- FeSiO3 (P21/c, polycrystal, clinoferrosilite P21/c, to C2/c structure, approximate, on compression, 298 K): transition pressure (measured) 1.9 GPa
- Se (Se-II, to Se-III): transition pressure (measured) 23 GPa
- NH4HSO4 (between modifications I and II, 393 K): transition pressure (measured) 0.18 GPa
- ZnS (to opaque semimetallic phase, approximate, hydrostatic medium, 298 K): transition pressure (measured) 15 GPa
- AlSb (F-43m, zincblende, to high-pressure phase reported as NaCl structure): transition pressure (measured) 8 GPa
- Bi (Bi-III (tetragonal incommensurate host-guest), to Bi-V, cI2-W type (bcc), 298 K): transition pressure (measured) 8.5 GPa
- ScH3 (hexagonal (hcp metal sublattice), to fcc metal sublattice): transition pressure (measured) 30 GPa
- KCl (Fm-3m, B1 (rock-salt), to B2 (CsCl type), 298 K): transition pressure (measured) 2 GPa